Researchers measured Os and found that its melting point is 2970 °C.

When NH2OH (solid) is measured, the melting point is 32 °C.

When Cr2O3 is measured, the melting point is 2430 °C.

When BCl3 is measured, the melting point is -109 °C.

Researchers measured ZrB2 and found that its melting point is 3250 °C.

Researchers measured BaTiO3 and found that its melting point is 1620 °C.

Researchers measured Mo (polycrystal, wire) and found that its melting point is 2620 °C.

When GeO2 (hexagonal, quartz structure) is measured, the melting point is 1120 °C.

When SeO2 (under pressure in closed vessel, sublimes at 315 C) is measured, the melting point is 340 °C.

When Na2CO3 (decomposes below melting point) is measured, the melting point is 854 °C.

Researchers measured Na2Cr2O7 (after loss of crystal water at 100 C) and found that its melting point is 356 °C.

When Tl4SnSe3 (congruent) is measured, the melting point is 433 °C.

Researchers measured Nd1.1Fe4B4 (Pccn, orthorhombic, incongruent) and found that its melting point is 1340 °C.

Researchers measured W2C (close-packed hexagonal) and found that its melting point is 2860 °C.

When AmCl3 is measured, the melting point is 718 °C.

When K3Fe(SO4)3 (dissociates in air, losing SO3) is measured, the melting point is 619 °C.

Researchers measured BaCl2 (anhydrous) and found that its melting point is 960 °C.

Researchers measured FeAl2Cl8 (congruent) and found that its melting point is 218 °C.

When KCN is measured, the melting point is 636 °C.

Researchers measured Na3CrCl6 and found that its melting point is 603 °C.

When H2S (triple point) is measured, the melting point is -86 °C.

When FeBr3(H2O)6 is measured, the melting point is 21 °C.

Researchers measured OsO4 (white) and found that its melting point is 41 °C.

When CsI (Na-doped) is measured, the melting point is 621 °C.

When Bi2S3 (bismuthinite) is measured, the melting point is 763 °C.

Researchers measured CrSi and found that its melting point is 1450 °C.

Researchers measured NO (solid) and found that its melting point is -164 °C.

Researchers measured ScB2 and found that its melting point is 2250 °C.

Researchers measured K2Ge2O5 and found that its melting point is 797 °C.

Researchers measured Mo2C (P63/mmc, β, hexagonal L'3) and found that its melting point is 2520 °C.

Researchers measured ReF6 and found that its melting point is 19 °C.

When TcOF4 (blue-grey stable form) is measured, the melting point is 133 °C.